Experimental results

| formula | plasma energy [eV], experimental |
|---|---|
| Ag (Drude fit to measurements, epsilon infinity taken as 1) | 9.01 |
| Ag (300 K) | 9.1 |
| V (from infrared Drude fit) | 5.29 |
| K2Pt(CN)4Br0.3(H2O)3.2 (E parallel to chains, along c) | 2.9 |
| Pd | 5.5 |
| Ag (Drude model) | 9.12 |
| TaSi2 | 3.45 |